Reported measurements

[experimental] KBr (Fm-3m, NaCl type): zone-centre TO phonon = 117 cm⁻¹
[experimental] InP (300 K): zone-centre TO phonon = 307.9 cm⁻¹
[experimental] GaN (film, cubic (c-GaN), 0.6 um film on GaAs(001), 298 K): zone-centre TO phonon = 552 cm⁻¹
[experimental] CsI (298 K): zone-centre TO phonon = 63.7 cm⁻¹
[experimental] ZnS (P63mc, wurtzite, A1): zone-centre TO phonon = 274 cm⁻¹
[experimental] ZnS0.072Se0.928 (lower-frequency of two TO modes): zone-centre TO phonon = 207 cm⁻¹
[experimental] NaCl: zone-centre TO phonon = 163 cm⁻¹
[experimental] GaSb: zone-centre TO phonon = 234 cm⁻¹
[experimental] CdS (P63mc, wurtzite, A1, bulk): zone-centre TO phonon = 228 cm⁻¹
[experimental] Pb0.829Sr0.171Se (film, SrSe-like mode): zone-centre TO phonon = 148 cm⁻¹
[experimental] SiC (F-43m, film, zincblende): zone-centre TO phonon = 793.6 cm⁻¹
[experimental] ZnO (P63mc, wurtzite, E1 (E perpendicular to c)): zone-centre TO phonon = 407 cm⁻¹